Laboratory data

- ZnSe (298 K): optical gap (measured) 2.67 eV
- Cu3SbSe4 (photoconductivity, 300 K): optical gap (measured) 0.31 eV
- Na0.855K0.045Ba0.1Nb0.9Ti0.1O3 (ceramic, UV-visible): optical gap (measured) 3.37 eV
- BiCuSe0.90Te0.10O (polycrystal, optical absorption, 298 K): optical gap (measured) 0.72 eV
- Cu2O (film, cubic, electrodeposited film, UV-visible absorption edge): optical gap (measured) 2.03 eV
- CdIn2S4 (powder, microspheres made with thiourea): optical gap (measured) 2.05 eV
- SnO2 (film, electron-beam evaporated, substrate at 150 C): optical gap (measured) 3.46 eV
- ZnO (film, 3.3e+19 carriers per cm³, n-type, Cl-doped, 3.2 at% Cl, Burstein-Moss shifted, optical spectroscopy): optical gap (measured) 3.39 eV
- ZnO (film, hexagonal, direct, undoped polycrystalline spray-pyrolysed film on SnO2:F/glass, Tauc plot): optical gap (measured) 3.25 eV
- In2O3 (film, 4e+19 carriers per cm³, oxygen-deficient InxOy, sprayed, degenerate n-type): optical gap (measured) 3.5 eV
- CdTe (film, cubic, CdCl2 treated (CCT), undoped, optical absorption, 298 K): optical gap (measured) 1.47 eV
- LiNbO3 (approximate one-photon absorption edge): optical gap (measured) 3.5 eV
- WO3 (film, sputtered at 4.45% O2 partial pressure, on glass, optical absorption Tauc plot): optical gap (measured) 2.93 eV
- C (Fd-3m, diamond, 300 K): optical gap (measured) 5.48 eV
- CuBr (approximate one-photon absorption edge, 298 K): optical gap (measured) 3.1 eV
- Zn0.8Fe0.2O (20% Fe-doped ZnO, sol-gel): optical gap (measured) 2.75 eV
- CuSbSe2 (film): optical gap (measured) 1.04 eV
- SnS (amorphous, film, indirect, chemical bath deposited): optical gap (measured) 1.1 eV
- ZnO (film, deposited at 200 C, annealed at 800 C, spectroscopic ellipsometry): optical gap (measured) 3.21 eV
- BiCuSeO (powder, approximate, optical absorption spectroscopy, 298 K): optical gap (measured) 0.8 eV
- BaTiO3 (indirect extrapolation, E parallel to c, includes phonon energy, optical transmission, along c, 298 K): optical gap (measured) 3.1 eV
- Ga0.935Sb0.065N (P63mc, film, wurtzite, direct, sputtered at 100 C, UV-Vis Tauc plot, 298 K): optical gap (measured) 3.01 eV
- TiO2 (film, N-S co-doped sol-gel, iron-oxide contaminated, on hydroxylated/passivated stainless steel, diffuse reflectance): optical gap (measured) 2.9 eV
- Bi2O3 (P-421c, film, β, UV-Vis absorption): optical gap (measured) 2.34 eV
- ZnO (P63mc, film, wurtzite, annealed nanorod film on plain glass, 3 M NH4OH bath, UV-Vis reflectance Tauc plot): optical gap (measured) 3.24 eV
- Si0.7Ge0.3 (amorphous, film, hydrogenated (a-Si1-xGex:H), glow discharge): optical gap (measured) 1.55 eV
- Si0.56Ge0.44 (amorphous, film, hydrogenated alloy): optical gap (measured) 1.48 eV
- Sn0.9Mg0.1O2 (film, direct-gap plot, spin-coated on quartz, nominal Mg content, transmission Tauc plot): optical gap (measured) 3.93 eV
- ZnO (film, Al-doped 3 wt%, as-deposited): optical gap (measured) 3.5 eV
- CdTe (film, cubic, as-deposited, electroplated at 55-85 °C, optical absorption): optical gap (measured) 1.51 eV
- TiO2 (P42/mnm, powder, rutile, unchanged by surface grafting with 0.05% Fe, diffuse reflectance): optical gap (measured) 3.0 eV
- MoO3 (powder, α, orthorhombic, nanoplates 200-300 nm thick, approximate value, diffuse reflectance spectroscopy): optical gap (measured) 2.95 eV